Reported measurements

Researchers measured NaClO3 (between phases I and II, 343 K) and found that its transition pressure is 1.5 GPa.